Experimental results

Measurements on SmF3 (hexagonal LaF3 type) yield a unit cell of a = 6.956 Å, c = 7.12 Å.

By experiment, one obtains for Ru (hexagonal, 291 K) a unit cell of a = 2.699 Å, c = 4.273 Å.

Measurements on Si (298.3 K) yield a unit cell of a = 5.429 Å.

By experiment, one obtains for FeAsS (arsenopyrite type, 298 K) a unit cell of c = 5.787 Å.

By experiment, one obtains for LuBa2Cu3O7 (orthorhombic 123) a unit cell of a = 3.835 Å.

Measurements on Ru(SO3H)2(NH3)4 yield a unit cell of a = 6.202 Å, b = 7.021 Å, c = 11.761 Å.

Measurements on H (Fm-3m, α (fcc), below -271.9 °C) yield a unit cell of a = 5.338 Å.

Measurements on Te2O3(HPO4) yield a unit cell of a = 10.232 Å, b = 7.012 Å, c = 7.928 Å.

Measurements on Cr3Se4 (powder, monoclinic distorted NiAs type, 57.1 at.% Se, presumed monoclinic cell) yield a unit cell of a = 6.31 Å, b = 3.61 Å.

By experiment, one obtains for Li0.5Ga0.5Rh2O4 (Fd-3m, spinel) a unit cell of a = 8.447 Å.

Measurements on PuSb yield a unit cell of a = 6.24 Å.

By experiment, one obtains for PuBe13 (Fm-3c, NaZn13 type) a unit cell of a = 10.254 Å.

Measurements on CsTi2Cl7 yield a unit cell of a = 7.008 Å, b = 6.226 Å, c = 12 Å.

Measurements on Bi2Sr2CaCu2O8 (I4/mmm, 2212, oxygen content 8+delta, delta unspecified; tetragonal subcell) yield a unit cell of a = 3.817 Å, c = 30.6 Å.

Measurements on LaFeO3 (orthorhombic) yield a unit cell of c = 7.862 Å.

By experiment, one obtains for Rb2KC60 (fcc, sample 1 of 2, nominal composition) a unit cell of a = 14.336 Å.